Values from experiment

compound & method & Curie temperature [K] \\
\hline
Nd1.1Fe4B4 & experiment & 10 \\
Zr0.6Nb0.4Fe2 (approximate) & experiment & 218 \\
Sm3Fe5O12 (Ia-3d, garnet) & experiment & 550 \\
La0.6Ca0.4MnO3 (perovskite) & experiment & 240 \\
Co2TiAl (Fm-3m, L21 Heusler) & experiment & 125 \\
La0.7Ca0.3MnO3 & experiment & 230 \\
SrRuO3 (film, compressively strained on (001) LSAT) & experiment & 124 \\
ZrZn2 (Fd-3m, MgCu2 type) & experiment & 22 \\
Ga0.95Mn0.05As (film, approximate, epitaxial layer) & experiment & 130 \\
CeCuSi2 (Cmcm, CeNiSi2 type) & experiment & 11 \\
Ca2FeReO6 (double perovskite) & experiment & 538 \\
Dy0.4Ho0.6Al2 (in a field of 19 kOe) & experiment & 54 \\
Sr2FeMoO6 (orthorhombic) & experiment & 425 \\
Ni (film, (111) face, 3 monolayers thick on W(110)) & experiment & 371 \\
Fe3Al (ordered superlattice) & experiment & 750 \\
Mn5Ge3 (P63/mcm, D8_8 hexagonal) & experiment & 296 \\